Q: What formation enthalpy has been measured for MgCO3 (R-3c, magnesite, 298 K)?
A: -1106 kJ/mol.

Q: What formation enthalpy has been measured for NH4HSe (derived from reaction data, 298.15 K)?
A: -132.04 kJ/mol.

Task: give the experimental result for Sm2O3 (C, 298 K).
Answer: formation enthalpy -1827.5 kJ/mol

Task: give the experimental result for BeF2 (298 K).
Answer: formation enthalpy -1026.8 kJ/mol

Q: What formation enthalpy has been measured for Tm(IO3)3 (298.15 K)?
A: -1372 kJ/mol.

Task: give the experimental result for Sm2O3 (298 K).
Answer: formation enthalpy -1823 kJ/mol

Task: give the experimental result for KAl2(AlSi3O10)(OH)2 (muscovite, 298.15 K).
Answer: formation enthalpy -5971.6 kJ/mol

Task: give the experimental result for FeAl2O4.
Answer: formation enthalpy -1985 kJ/mol

Q: What formation enthalpy has been measured for Rb2CrO4 (orthorhombic, 298 K)?
A: -1411 kJ/mol.

Task: give the experimental result for LiH (298 K).
Answer: formation enthalpy -90.6 kJ/mol

Q: What formation enthalpy has been measured for KAl3Si3O10(OH)2 (muscovite, 298.15 K)?
A: -5984.4 kJ/mol.

Task: give the experimental result for Li3AsO4 (298 K).
Answer: formation enthalpy -1702.4 kJ/mol

Task: give the experimental result for K2CrO4 (orthorhombic, 298 K).
Answer: formation enthalpy -1390.3 kJ/mol

Q: What formation enthalpy has been measured for AgF(H2O)?
A: -503.99 kJ/mol.

Q: What formation enthalpy has been measured for Y2(SeO3)3 (298 K)?
A: -2900 kJ/mol.

Task: give the experimental result for Na2S (298 K).
Answer: formation enthalpy -373 kJ/mol

Task: give the experimental result for Mg3Sb2 (trigonal, 298 K).
Answer: formation enthalpy -313 kJ/mol

Q: What formation enthalpy has been measured for YbBr3 (298 K)?
A: -775 kJ/mol.

Task: give the experimental result for KAlSi3O8 (C2/m, sanidine, 298 K).
Answer: formation enthalpy -3951 kJ/mol

Task: give the experimental result for AgCN (298 K).
Answer: formation enthalpy 146.2 kJ/mol

Task: give the experimental result for InCl3 (monoclinic, 298 K).
Answer: formation enthalpy -537.2 kJ/mol

Task: give the experimental result for MoB2 (hexagonal, 298 K).
Answer: formation enthalpy -96.2 kJ/mol

Q: What formation enthalpy has been measured for NaF (villiaumite, 298 K)?
A: -573.3 kJ/mol.

Q: What formation enthalpy has been measured for (NH4)2CrO4?
A: -1150 kJ/mol.